| Material | Bandgap (eV) |
|---|---|
| YPd₂Pb | 0 |
| YBa₂Cu₃O₆ | 1.7 |